Q: What linear thermal expansion coefficient has been measured for LaMgAl11O19 (P63/mmc, hexagonal, in the basal plane)?
A: 8 10⁻⁶/K.

Q: What linear thermal expansion coefficient has been measured for W2B (tetragonal)?
A: 7.38 10⁻⁶/K.

Q: What linear thermal expansion coefficient has been measured for ZrVPO7 (Pa-3, ceramic, cubic, mean, above transition, 435 to 750 K)?
A: -1.115 10⁻⁶/K.

Task: give the experimental result for LaAlO3 (pseudocubic).
Answer: linear thermal expansion coefficient 10 10⁻⁶/K

Q: What linear thermal expansion coefficient has been measured for VC (Fm-3m, B1)?
A: 7.2 10⁻⁶/K.

Q: What linear thermal expansion coefficient has been measured for Mg (298 to 473 K)?
A: 24.8 10⁻⁶/K.

Q: What linear thermal expansion coefficient has been measured for ZnS (polycrystal, CVD, standard grade)?
A: 7.4 10⁻⁶/K.

Q: What linear thermal expansion coefficient has been measured for BaGdFe2O6 (double perovskite, oxygen-deficient (O6-delta), wide-range average, may include chemical expansion, 353 to 1173 K)?
A: 18.8 10⁻⁶/K.

Task: give the experimental result for SiC (ceramic, engineering ceramic).
Answer: linear thermal expansion coefficient 4.3 10⁻⁶/K

Q: What linear thermal expansion coefficient has been measured for Cd (P63/mmc, hcp, 500 K)?
A: 38.8 10⁻⁶/K.

Task: give the experimental result for Ru (along c, 400 K).
Answer: linear thermal expansion coefficient 9.2 10⁻⁶/K

Q: What linear thermal expansion coefficient has been measured for SiC (297 to 1633 K)?
A: 4.9 10⁻⁶/K.

Task: give the experimental result for LaCr0.6Co0.4O3 (ceramic).
Answer: linear thermal expansion coefficient 18.7 10⁻⁶/K

Q: What linear thermal expansion coefficient has been measured for LaCoO3 (perovskite, approximate average)?
A: 20 10⁻⁶/K.

Q: What linear thermal expansion coefficient has been measured for C (Fd-3m, diamond, mean over 0 to 100 °C, 273.15 to 373.15 K)?
A: 1.3 10⁻⁶/K.

Q: What linear thermal expansion coefficient has been measured for Zr (commercial purity, 298 K)?
A: 5.85 10⁻⁶/K.